Experimental results

Experiments find that Pr0.4Nd0.6Al2 (in 19 kOe field) has a Curie temperature of 64 K.
Experiment gives EuS (Fm-3m, NaCl type) a Curie temperature of 16.3 K.
Experiment gives Sr2FeMoO6 (double perovskite) a Curie temperature of 415 K.
Experiment gives YbMn0.25Cr0.75O3 (orthorhombic) a Curie temperature of 111 K.
Experiment gives Ba3Co2Fe24O41 a Curie temperature of 683 K.
Experiment gives La0.7Sr0.3Mn0.8Cr0.2O3 a Curie temperature of 286 K.
Experiment gives Cr3As2 a Curie temperature of 213 K.
Experiments find that La0.7Sr0.3Mn0.98Ni0.02O3 has a Curie temperature of 350 K.
Experiment gives Co (β) a Curie temperature of 1393 K.
Experiment gives SmCd (Pm-3m, CsCl type) a Curie temperature of 194 K.
Experiments find that Ni0.887Mn0.113 has a Curie temperature of 500 K.
Experiments find that FePd3 (Pm-3m, AuCu3 type) has a Curie temperature of 499 K.
Experiment gives CrI3 (two-dimensional crystal) a Curie temperature of 45 K.
Experiment gives Yb2V2O7 (Fd-3m, pyrochlore) a Curie temperature of 70 K.
Experiment gives MnVO3 (triclinic ilmenite (phase I)) a Curie temperature of 70 K.
Experiments find that Sr2CrReO6 (double perovskite) has a Curie temperature of 620 K.
Experiments find that GdCo2 (Fd-3m, C15) has a Curie temperature of 420 K.
Experiment gives NpOs2 (Fd-3m, MgCu2 type) a Curie temperature of 7.9 K.
Experiment gives Tb(OH)3 a Curie temperature of 3.82 K.
Experiments find that Mn4N (ferrimagnetic ordering temperature, printed as Neel temperature, approximate) has a Curie temperature of 745 K.
Experiments find that Ho (P63/mmc, hcp, transition from spiral to ferromagnetic spiral) has a Curie temperature of 20 K.
Experiment gives La0.7Ca0.3MnO3 (film, epitaxial film, BaTiO3 substrate compressed by 1%) a Curie temperature of 160 K.
Experiment gives Co2TiGe (Fm-3m, L2_1) a Curie temperature of 380 K.
Experiment gives Gd3Y3Fe23 (Fm-3m, powder, Th6Mn23 type) a Curie temperature of 572 K.